Iron monosilicide is a narrow-gap material. Its forbidden gap is 0.06 eV. Consider Bi₂Fe₄O₉, which has a forbidden gap of 2.1 eV.